Mn3Sn has a band gap of 0 eV. It is a metal. Ca2Sn is a semiconductor with a band gap of around 0.9 eV.